Reported measurements

[measured] Si (1e+17 carriers per cm³, bulk, Sb-doped, n-type, approximate value, 300 K): electron mobility = 700 cm²/(V s)
[measured] GaAs (F-43m, zincblende, pure, 300 K): electron mobility = 8500 cm²/(V s)
[measured] Ge (lightly doped, 300 K): electron mobility = 3900 cm²/(V s)
[measured] TiO2 (I41/amd, anatase): electron mobility = 20 cm²/(V s)
[measured] ZnS (highest value obtained, drift, 300 K): electron mobility = 180 cm²/(V s)
[measured] CdO (film, undoped, sputtered in argon/oxygen 90:10, 2030 A thick, Hall, 298 K): electron mobility = 4.2 cm²/(V s)
[measured] GaN (P63mc, film, wurtzite, NH3-MBE epilayer on sapphire): electron mobility = 560 cm²/(V s)
[measured] GaN (donor density about 1e16 cm-3): electron mobility = 900 cm²/(V s)
[measured] Ga2O3 (film, (001) face, 6.7e+17 carriers per cm³, β, Ge-doped n-type, grown by plasma-assisted MBE): electron mobility = 26 cm²/(V s)
[measured] ZnO (film, 1.1e+17 carriers per cm³, n-type, annealed at 750 C, c-axis-oriented film, in the basal plane, Hall, 300 K): electron mobility = 18 cm²/(V s)
[measured] InP (F-43m, zincblende, carrier density below 1e15 cm-3, 300 K): electron mobility = 5000 cm²/(V s)
[measured] Bi2Te3 (1e+20 carriers per cm³, n-type, undoped, grown from melt with 70.00 mol% Te, 298 K): electron mobility = 141 cm²/(V s)